For EuCdGeSe4, the bandgap is 2.25 eV. GePt has no bandgap: it is a metal.